composition & method & resistivity [μΩ cm] \\
\hline
Os (P63/mmc, hcp, 298 K) & experiment & 8.1 \\
Ni0.78Fe0.22 (approximate composition, typical value) & experiment & 15 \\
Au (film, electrodeposited from acid cyanide bath) & experiment & 2.29 \\
Cu (film, 1 um thick film, 298 K) & experiment & 1.76 \\
Cu (polycrystal, 500 K) & experiment & 3.09 \\
Pt (500 K) & experiment & 18.5 \\
VB2 (1300 K) & experiment & 71 \\
Zn (293 K) & experiment & 5.96 \\
Mg0.991Al0.009 (alloy, composition converted from wt%, 400 K) & experiment & 8.03 \\
Cu (polycrystal, oxygen-free high-conductivity, annealed) & experiment & 1.7 \\
Al (fcc, ideal (bulk) value) & experiment & 2.7 \\
CeC2 & experiment & 60 \\
Cu0.7Zn0.3 (brass, 30 Zn 70 Cu, 295 K) & experiment & 7.2 \\
NbB2 (hexagonal) & experiment & 12 \\
Zn (295 K) & experiment & 5.94 \\
HfB2 & experiment & 10 \\
Au (373 K) & experiment & 2.97 \\
TiC0.988 & experiment & 52.5 \\
Po (273 K) & experiment & 45 \\
RuO2 (P42/mnm, rutile, 300 K) & experiment & 35 \\
Re (273 K) & experiment & 19.8 \\
Dy (P63/mmc, hcp (A3), along c, 298 K) & experiment & 76.6 \\
Pb (conductivity, approximate rounded value, 298 K) & experiment & 20 \\
CoSi2 (film, thin film, differential resistivity) & experiment & 14 \\
Cu (film, electrodeposited) & experiment & 1.78 \\
W (1073 K) & experiment & 26 \\
Ag (soft (annealed), approximate, 298 K) & experiment & 1.56 \\
Y (polycrystal, mean of four polycrystalline samples, texture not checked, 298 K) & experiment & 59.5 \\
Th (295 K) & experiment & 15 \\
Al0.1103Cu0.8897 (400 K) & experiment & 10.7 \\
Ta0.2W0.8 (polycrystal, powder metallurgy, read from smoothed curve) & experiment & 10.5 \\
Th (ideal, residual resistivity subtracted, 150 K) & experiment & 7.2 \\